Experimental results

composition	unit cell (lab-measured)
Gd3Sc2Ga3O12 (garnet)	a = 12.6 Å
Cd	a = 2.98 Å